Experimental results

According to lab measurements, HfB2 (theoretical (X-ray) density) has a density of 11.2 g/cm³.